Measured properties

By experiment, one obtains for NaCl (Fm-3m, NaCl type) a zone-centre TO phonon of 162 cm⁻¹.